Experimental results

formula	zone-centre LO phonon (experimental) [cm⁻¹]
SrF2 (Fm-3m, fluorite)	366
NaCl	259
SiC (F-43m, β, zincblende)	970
InAs	240
NaBr (at 77 or 295 K)	201
Al0.24Ga0.76N (film, E1, in the basal plane)	790.2
BaS (Fm-3m, NaCl type)	230
CuCl (F-43m, zincblende)	196
KCl (at 5 K or lower, 5 K)	212
ZnS (hexagonal, E1 and A1)	351
NaF (Fm-3m, NaCl structure, 298 K)	419
ZnO (E1)	593
AlP	501
InAs (300 K)	243
PbTe	112
MgO (Fm-3m, NaCl type)	717
NaF (cubic)	418
CuCl	216
LiF	662
GaN (P63mc, film, wurtzite, A1, undoped sol-gel film on AlN/Si)	730
MgO (from zero of dielectric function, 85 K)	725
AlN (P63mc, film, wurtzite, A1, thin buffer layer on sapphire)	880
NaCl (derived from TO frequency and measured dielectric constants)	265
AlN (film, h-AlN, E1, nanocrystalline film deposited at 800 C)	920
HgTe (300 K)	138
CdSe (bulk crystal, 77 K)	222
SiC (F-43m, 3C (zincblende))	974
SiC (F-43m, 3C, 298 K)	972.2
Ga0.496In0.504P (film, GaP-like mode, spontaneously ordered alloy, 298 K)	380